Measured properties

formula	bond length (measured) [Å]
NI3NH3 (terminal N-I bonds in NI4 tetrahedra, for N-I)	2.1
In2Bi (for In-Bi)	3.2